According to lab measurements, Ga2Te3 (300 K) has a linear thermal expansion coefficient of 8.3 10⁻⁶/K.
According to lab measurements, Mg (along c) has a linear thermal expansion coefficient of 25.1 10⁻⁶/K.
According to lab measurements, Ca0.15Fe0.85SiO3 (pyroxene, d100 spacing, along a*, 297 to 773 K) has a linear thermal expansion coefficient of 8.9 10⁻⁶/K.
In the laboratory, ZnF2 shows a linear thermal expansion coefficient of 9.8 10⁻⁶/K.